| formula | melting point [°C], experimental |
|---|---|
| AsI2 | 124 |
| NaNO2 | 280 |
| HI | -51.3 |
| Tl (β) | 304 |
| Cu2O (congruent) | 1225 |
| Hg3TeBr4 (incongruent) | 283 |
| Tl2CrO4 | 633 |
| CuGaTe2 (I-42d, chalcopyrite) | 870 |
| AgGaGe5Se12 (orthorhombic γ-phase) | 707 |
| MoNi (incongruent (peritectic)) | 1347 |
| Na3GdCl6 (incongruent) | 500 |
| AgGaP2Se6 (congruent) | 450 |
| GeTe (Bi-doped) | 725 |
| Tl2S | 433 |
| CuCN (monoclinic) | 474.5 |
| KF(HF)4 | 72 |
| PbS (Fm-3m, rock-salt) | 1114 |
| K3TaClF7 | 758 |
| SnI4 | 140 |
| N2H5ClO4 (solid) | 137 |
| SnNi3Te5 (incongruent) | 700 |
| Y | 1509 |
| CrS | 1565 |
| P2O5 (midpoint of a reported range) | 583 |
| KOH | 400 |
| Ag (Fm-3m, fcc) | 960 |
| Bi2.1Sr1.9CuO6 (Bi-2201, nominally 6) | 914 |
| Al2(SO4)3(H2O)16 (possibly congruent) | 112 |
| MnTe (approximate) | 1150 |
| K4H2MoO6 (incongruent) | 580 |
| KAlSi3O8 (orthoclase, incongruent, forms leucite) | 1150 |
| Mn3Nd2(NO3)12(H2O)24 (R-3, incongruent, transition to lower hydrate) | 77 |